Measured properties

When YBa2Cu3O6.5 (Ortho II orthorhombic, oxygen deficiency x approximately 0.5) is measured, the superconducting temperature is 60 K.